By experiment, one obtains for PbO2 (tetragonal) a formation enthalpy of -277 kJ/mol. By experiment, one obtains for B4C (hexagonal, 298 K) a formation enthalpy of -71.5 kJ/mol. By experiment, one obtains for GeP (298 K) a formation enthalpy of -27.17 kJ/mol. Measurements on Cs2O (R-3m, anti-CdCl2 type) yield a formation enthalpy of -346 kJ/mol. Measurements on MgAl2O4 (298.15 K) yield a formation enthalpy of -2299.1 kJ/mol. Measurements on N2O5 (solid, 298 K) yield a formation enthalpy of -43.1 kJ/mol. By experiment, one obtains for (Hg(CN)2)2MgCl2(H2O)6 (298 K) a formation enthalpy of -1992.7 kJ/mol. Measurements on FeCl2(NH3)6 (298 K) yield a formation enthalpy of -995.2 kJ/mol. Measurements on PbO (298.15 K) yield a formation enthalpy of -217.32 kJ/mol. By experiment, one obtains for CaO2 (298 K) a formation enthalpy of -652.7 kJ/mol. By experiment, one obtains for TiBr4 (298 K) a formation enthalpy of -619.6 kJ/mol. Measurements on ZnCl2 (298 K) yield a formation enthalpy of -415.7 kJ/mol. By experiment, one obtains for NiSO4(H2O)6 (blue, 298 K) a formation enthalpy of -2672 kJ/mol. Measurements on Ni0.88Se (synthesis at 1050 K, recalculated to 298.15 K, 298.15 K) yield a formation enthalpy of -69.8 kJ/mol. By experiment, one obtains for Y(OH)3 (298 K) a formation enthalpy of -1413 kJ/mol. By experiment, one obtains for Ni3N (298 K) a formation enthalpy of 1 kJ/mol. By experiment, one obtains for (CdSO4)3(H2O)8 (monoclinic) a formation enthalpy of -5188 kJ/mol. By experiment, one obtains for PrNi (Cmcm, CrB type) a formation enthalpy of -56.2 kJ/mol. Measurements on CsF (298 K) yield a formation enthalpy of -531 kJ/mol. By experiment, one obtains for TaBr4 a formation enthalpy of -520 kJ/mol. By experiment, one obtains for TaC a formation enthalpy of -144 kJ/mol. By experiment, one obtains for LiF (298 K) a formation enthalpy of -610.22 kJ/mol. By experiment, one obtains for LiAlSiO4 (β-eucryptite, 298 K) a formation enthalpy of -2060 kJ/mol. Measurements on NaCN (298 K) yield a formation enthalpy of -90.7 kJ/mol.